Task: give the experimental result for FeOOH (α (goethite)).
Answer: unit cell a = 9.956 Å, b = 3.022 Å, c = 4.608 Å

Q: What unit cell has been measured for LiNi0.3333Mn0.3333Co0.3333O2 (powder, layered rock-salt, rhombohedral)?
A: a = 2.856 Å, c = 14.249 Å.

Task: give the experimental result for BiCoO3 (P4mm, tetragonal).
Answer: unit cell a = 3.729 Å, c = 4.723 Å

Q: What unit cell has been measured for Li2B4O7 (I41cd, 298 K)?
A: a = 9.479 Å, c = 10.29 Å.

Q: What unit cell has been measured for (BH2NH2)3 (orthorhombic, 180 K)?
A: a = 4.383 Å, b = 12.193 Å, c = 11.18 Å.

Task: give the experimental result for MnCl2.
Answer: unit cell a = 3.68 Å

Task: give the experimental result for Sr10(PO4)6F2 (apatite, synthetic).
Answer: unit cell a = 9.72 Å, c = 7.27 Å

Q: What unit cell has been measured for NiSO4(H2O)6 (nickelhexahydrite)?
A: a = 9.88 Å, b = 7.248 Å, c = 24.171 Å.

Task: give the experimental result for ZnO (P63mc, polycrystal, wurtzite).
Answer: unit cell a = 3.254 Å, c = 5.212 Å

Q: What unit cell has been measured for Ti3Sb (I4/mcm, body-centred tetragonal)?
A: a = 10.465 Å, c = 5.264 Å.

Task: give the experimental result for C60 (fcc fullerite, pristine, unpolymerized).
Answer: unit cell a = 14.17 Å

Q: What unit cell has been measured for GdFe10.5W1.5 (I4/mmm, ThMn12 type)?
A: a = 8.565 Å, c = 4.777 Å.

Q: What unit cell has been measured for EuO (Fm-3m, B1 (NaCl))?
A: a = 5.16 Å.

Q: What unit cell has been measured for Mo3B2 (P4/mbm, D5a, tetragonal)?
A: a = 6.002 Å, c = 3.146 Å.

Q: What unit cell has been measured for NiLiPO4 (olivine type, Pnma setting)?
A: a = 10.03 Å, b = 5.85 Å, c = 4.68 Å.

Q: What unit cell has been measured for CaCO3 (aragonite, recovered after high-pressure laser heating, 298 K)?
A: a = 4.962 Å, b = 7.969 Å, c = 5.743 Å.

Q: What unit cell has been measured for PbTe (Fm-3m, NaCl type, grown without irradiation)?
A: a = 6.46 Å.

Task: give the experimental result for SrBr2(H2O)6 (J1_3 type).
Answer: unit cell a = 8.23 Å, c = 4.16 Å

Q: What unit cell has been measured for K3As (P63/mmc, DO18)?
A: a = 5.79 Å, c = 10.24 Å.

Task: give the experimental result for Sb2CoO4 (P42/mbc, Pb3O4 type).
Answer: unit cell a = 8.49 Å, c = 5.91 Å

Q: What unit cell has been measured for Ba3Pr2(BO3)4?
A: a = 7.733 Å, b = 16.843 Å, c = 9.009 Å.

Q: What unit cell has been measured for Nb2O5 (γ)?
A: c = 3.92 Å.

Task: give the experimental result for Pd3P0.8 (deuterium-free host).
Answer: unit cell a = 5.702 Å, b = 7.537 Å, c = 5.119 Å

Task: give the experimental result for K2PbCu(NO2)6 (Fm-3, α, 300 K).
Answer: unit cell a = 10.69 Å